Measurements on PbMg0.24Nb0.48Ti0.28O3 (PMN-28%PT, orthorhombic-type constants) yield a piezoelectric coefficient d31 of 420 pC/N.

By experiment, one obtains for ZnO (hexagonal (6mm)) a piezoelectric coefficient d31 of -5.43 pC/N.

By experiment, one obtains for Pb0.5Ba0.5Nb2O6 (ceramic) a piezoelectric coefficient d31 of -36.7 pC/N.

Measurements on Ba0.87Pb0.03Ca0.10TiO3 (ceramic, composition converted from 90:4:6 by mass) yield a piezoelectric coefficient d31 of -40 pC/N.

By experiment, one obtains for BaMgF4 a piezoelectric coefficient d31 of 2.5 pC/N.

Measurements on BaTiO3 (P4mm, tetragonal, [111]-poled engineered domains, 8 um domain size, along [111]) yield a piezoelectric coefficient d31 of -159.2 pC/N.

By experiment, one obtains for BaTiO3 (tetragonal perovskite, single-domain, 298 K) a piezoelectric coefficient d31 of -34.7 pC/N.

Measurements on PbZr0.55Ti0.45O3 (ceramic, poled, magnitude printed without sign, 298 K) yield a piezoelectric coefficient d31 of -50 pC/N.

By experiment, one obtains for Ba0.92Ca0.08TiO3 (ceramic, poled, 298 K) a piezoelectric coefficient d31 of -52.4 pC/N.

By experiment, one obtains for BaTiO3 (ceramic, poled at 123 C and cooled in field, 298 K) a piezoelectric coefficient d31 of -50.7 pC/N.

By experiment, one obtains for Pb(Zn0.3333Nb0.6667)0.955Ti0.045O3 ([001]-poled, multidomain, effective 4mm symmetry, 298 K) a piezoelectric coefficient d31 of -970 pC/N.

By experiment, one obtains for BaTiO3 (ceramic, magnitude, sign not given; spark plasma sintered, annealed 1100 C, grain size 1.3 um, 6.00 g/cm3) a piezoelectric coefficient d31 of 73 pC/N.

By experiment, one obtains for Pb0.6Ba0.4Nb2O6 (ceramic, poled, 298 K) a piezoelectric coefficient d31 of -90 pC/N.

By experiment, one obtains for Hf0.962Si0.038O2 (film, effective, converse effect) a piezoelectric coefficient d31 of -11.5 pC/N.

Measurements on PbTi0.4725Zr0.2275Sn0.3O3 (ceramic, magnitude) yield a piezoelectric coefficient d31 of 74 pC/N.

Measurements on Pb(Mg0.2367Nb0.4733Ti0.29)O3 yield a piezoelectric coefficient d31 of -1350 pC/N.

Measurements on PbZr0.384Ti0.416Zn0.0417Mn0.025Nb0.1333O3 (ceramic, perovskite, magnitude, sign not given; poled ceramic, 298 K) yield a piezoelectric coefficient d31 of 140 pC/N.

Measurements on ZnO (P63mc, zincite) yield a piezoelectric coefficient d31 of -5.12 pC/N.

Measurements on PbTiO3 (ceramic, 298 K) yield a piezoelectric coefficient d31 of -6.1 pC/N.

By experiment, one obtains for BaBi4Ti4O15 (ceramic, bismuth layer structure, poled ceramic, about 95% dense) a piezoelectric coefficient d31 of -5.9 pC/N.

By experiment, one obtains for Pb(Zn0.3183Nb0.6367)Ti0.045O3 a piezoelectric coefficient d31 of -980 pC/N.

Measurements on Pb0.99Mo0.01Zr0.62Ti0.37O3 (ceramic, sintered in air, poled at 4 MV/m) yield a piezoelectric coefficient d31 of -47 pC/N.

Measurements on Ag3SbS3 (R3c, pyrargyrite) yield a piezoelectric coefficient d31 of -19.5 pC/N.

By experiment, one obtains for Bi0.34Pb0.66Sc0.34Ti0.66O3 (tetragonal perovskite, [001] poled) a piezoelectric coefficient d31 of -44 pC/N.

By experiment, one obtains for (Bi0.5Na0.5)0.8(Bi0.5K0.5)0.2TiO3 (ceramic, magnitude only) a piezoelectric coefficient d31 of 46.9 pC/N.

By experiment, one obtains for PbTiO3 (ceramic, poled ceramic) a piezoelectric coefficient d31 of -4 pC/N.

By experiment, one obtains for BaTiO3 (P4mm, tetragonal, [111]-poled engineered domains, 12 um domain size, along [111]) a piezoelectric coefficient d31 of -137.6 pC/N.

Measurements on BaTiO3 (ceramic, poled) yield a piezoelectric coefficient d31 of -79 pC/N.

By experiment, one obtains for Pb(Mg0.2167Nb0.4333Ti0.35)O3 (ceramic, perovskite, poled, 298 K) a piezoelectric coefficient d31 of -133 pC/N.

Measurements on BaTiO3 (P4mm, tetragonal, [111]-poled engineered domains, 50 um domain size, along [111]) yield a piezoelectric coefficient d31 of -98.2 pC/N.

By experiment, one obtains for BaTiO3 (poled along nonpolar [111]C, miniaturized engineered domain structure) a piezoelectric coefficient d31 of -230 pC/N.

By experiment, one obtains for Pb0.85Ca0.11Sr0.04Ti0.96Fe0.04O3 (ceramic, poled at 6 kV/mm) a piezoelectric coefficient d31 of -11 pC/N.